formula, source, unit cell
Eu(OH)2(H2O) (Sr(OH)2.H2O type), measured, "a = 6.701 Å, b = 6.197 Å, c = 3.652 Å"
"Pd16S7 (I-43m, cubic)", measured, a = 8.93 Å